Reported measurements

MnPS3 (antiferromagnetic within layers) by measurement -> magnetic order antiferromagnetic
Ce2Co7B3 (zero field, below 3 T) by measurement -> magnetic order antiferromagnetic
CoK2(SO4)2(H2O)6 by measurement -> magnetic order antiferromagnetic
Eu2CuO4 (T' structure, order of Cu moments) by measurement -> magnetic order antiferromagnetic
UPdGa5 by measurement -> magnetic order antiferromagnetic
PrRh2Ge2 by measurement -> magnetic order antiferromagnetic
NaFeAs (spin density wave) by measurement -> magnetic order antiferromagnetic
EuS (8e+19 carriers per cm³, doped n-type) by measurement -> magnetic order ferromagnetic
Pd3Mn (tetragonal Al3Zr type, ordered alloy) by measurement -> magnetic order antiferromagnetic
Bi2NiMnO6 (B-site ordered double perovskite) by measurement -> magnetic order ferromagnetic
Tb2O2Bi (I4/mmm, powder, ThCr2Si2 type) by measurement -> magnetic order antiferromagnetic
CePd2In by measurement -> magnetic order antiferromagnetic
LiMnPO4 (4.2 K) by measurement -> magnetic order antiferromagnetic
YCo3.5Cu0.5B by measurement -> magnetic order ferromagnetic
KNiF3 (Pm-3m, cubic) by measurement -> magnetic order antiferromagnetic
Nd (0 K) by measurement -> magnetic order antiferromagnetic
MnO (powder, 4.2 K) by measurement -> magnetic order antiferromagnetic
NaMnF3 by measurement -> magnetic order antiferromagnetic
GdRh2 (cubic Laves phase) by measurement -> magnetic order ferromagnetic
BiFeO3 (film, canted, with weak ferromagnetism) by measurement -> magnetic order antiferromagnetic
TiFe0.6Co0.4 by measurement -> magnetic order ferromagnetic
Rb2MnF4 (I4/mmm, K2NiF4 type) by measurement -> magnetic order antiferromagnetic
CsO2 (CaC2 type) by measurement -> magnetic order antiferromagnetic
FeSiO3 (pyroxene) by measurement -> magnetic order antiferromagnetic